CdGeAs2 (I-42d, chalcopyrite) was studied experimentally, and its unit cell equals a = 5.942 Å.

As measured, ZrW2O8 (powder, cubic, 2 K) is found to have a unit cell of a = 9.18 Å.

As measured, Gd10Cl17C4 is found to have a unit cell of a = 8.498 Å, b = 9.174 Å, c = 11.462 Å.

As measured, Sb2Se3 is found to have a unit cell of c = 11.6 Å.

As measured, MnFe2O4 (Fd-3m, ceramic, spinel, fired at 1330 C in air) is found to have a unit cell of a = 8.51 Å.

Ti (P63/mmc, hcp, along a) was studied experimentally, and its unit cell equals a = 2.953 Å.

BaCa(CO3)2 (barytocalcite) was studied experimentally, and its unit cell equals a = 8.15 Å, b = 5.22 Å, c = 6.58 Å.

As measured, CsNCO (I4/mcm, tetragonal, 298 K) is found to have a unit cell of a = 6.71 Å, c = 8.04 Å.

As measured, Gd3Fe5O12 (Ia-3d, powder, garnet, glycine/nitrate ratio 0.5) is found to have a unit cell of a = 12.469 Å.

Al4Be6C6 (cubic) was studied experimentally, and its unit cell equals a = 4.611 Å.

Cu1.77S (digenite, deformed fluorite, S-rich side, 298 K) was studied experimentally, and its unit cell equals a = 5.554 Å.

As measured, Cs2PuF6 (hexagonal) is found to have a unit cell of a = 7.185 Å, c = 4.11 Å.

As measured, Ti0.53W0.47B2 (ceramic, composition by EDX, 298 K) is found to have a unit cell of a = 3.035 Å, c = 3.192 Å.

As measured, V2S3 (powder, hexagonal) is found to have a unit cell of a = 6.59 Å, c = 22.13 Å.

As measured, MgCaSiO4 (olivine, 297 K) is found to have a unit cell of a = 4.821 Å, b = 11.091 Å, c = 6.373 Å.

As measured, V3Ge (Pm-3n, A15) is found to have a unit cell of a = 4.77 Å.

As measured, Cu2S (chalcocite) is found to have a unit cell of b = 27.323 Å.

As measured, RbAg4I5 (cubic) is found to have a unit cell of a = 11.24 Å.

MgSiP2 (I-42d, chalcopyrite, 298 K) was studied experimentally, and its unit cell equals a = 5.718 Å.

Cr2N (hexagonal, 298 K) was studied experimentally, and its unit cell equals a = 4.805 Å, c = 4.479 Å.

Fe0.55Mn0.40Al0.05 (Fm-3m, powder, fcc, disordered alloy, nearly constant across series) was studied experimentally, and its unit cell equals a = 3.63 Å.

As measured, InFe1.75Si0.25O4 (R-3m, YbFe2O4 type) is found to have a unit cell of a = 3.303 Å.

Na3TbF7 (I4/mmm, tetragonal) was studied experimentally, and its unit cell equals a = 5.39 Å, c = 10.74 Å.

As measured, Mg38.5Al61.5 (R3m, β') is found to have a unit cell of a = 19.968 Å, c = 48.911 Å.

Cd4SiS6 (monoclinic) was studied experimentally, and its unit cell equals c = 12.35 Å.

CuPbAsS3 (seligmannite) was studied experimentally, and its unit cell equals a = 7.636 Å, b = 8.081 Å, c = 8.747 Å.

As measured, NbB (orthorhombic) is found to have a unit cell of a = 3.298 Å, b = 8.72 Å, c = 3.166 Å.

As measured, CrO3 (distorted ReO3 type, 298 K) is found to have a unit cell of b = 4.77 Å, c = 5.7 Å.

As measured, K6(Sb12O18)(SbSe3)2(H2O)6 (P63, cetineite type) is found to have a unit cell of a = 29.26 Å, c = 5.616 Å.

As measured, Mo5SiB2 (I4/mcm, tetragonal) is found to have a unit cell of a = 5.998 Å, c = 11.027 Å.

GdVB4 (YCrB4 type, 298 K) was studied experimentally, and its unit cell equals a = 6.022 Å, b = 11.66 Å, c = 3.504 Å.

As measured, Pr2Re3B6 is found to have a unit cell of a = 6.779 Å, b = 10.623 Å, c = 7.569 Å.